Reported measurements

compound & method & ferroelectric Curie temperature [°C] \\
\hline
Li0.4845Nb0.5155Ti0.05O1.631 (Ti-doped congruent LiNbO3) & experiment & 1080 \\
BaTiO3 (perovskite, cubic to tetragonal transition, approximate) & experiment & 134 \\
RbTiOPO4 (orthorhombic, approximate) & experiment & 810 \\
Ba0.9Bi0.05Na0.05TiO3 (ceramic) & experiment & 114 \\
Sr0.25Ba0.75Nb2O6 & experiment & 205 \\
Bi0.51Pb0.49Ni0.255Ti0.745O3 (ceramic, approximate, morphotropic phase boundary composition) & experiment & 400 \\
Bi4Ti3O12 (Aurivillius layered perovskite) & experiment & 675 \\
Sr2Bi4Ti5O18 (Aurivillius) & experiment & 267 \\
(NH4)2(BeF4)0.8(SO4)0.2 (polycrystal, approximate value) & experiment & -130 \\
Na3Ba3WNb9O30 & experiment & 460 \\
Bi4Ti3O12 (bismuth layer-structured) & experiment & 680 \\
Na0.7Cd0.15NbO3 (perovskite, solubility limit, x = 0.30) & experiment & 200 \\
KNbO3 (on heating, cubic-tetragonal transition) & experiment & 431 \\
Bi0.365Pb0.635Sc0.365Ti0.635O3 (ceramic, fine-grained, two-step sintered) & experiment & 446 \\
Pb(Zn0.1667Nb0.3333Zr0.235Ti0.265)O3 (ceramic, perovskite, permittivity maximum at 1 kHz, diffuse transition, sintered at 1050 C) & experiment & 251 \\
KTa0.65Nb0.35O3 & experiment & 10 \\